Cs2CdGe3S8 (E_g = 3.38 eV) is a wide-gap material.

What is the band gap of Cd2P2Se6? It is approximately 2.28 eV.